Measured properties

composition	unit cell (experimental)
FeO(OH) (α (goethite))	a = 9.96 Å, b = 3.02 Å, c = 4.61 Å